## Nb0.1V0.9 (arc-melted, annealed)
Experimental results
microindentation hardness: 300 kgf/mm²